formula	defect level above the valence band (measured) [eV]
Si (donor, pair axis <111>, for Cr-B pair)	0.29
Si (ion-implanted, for Pb)	0.37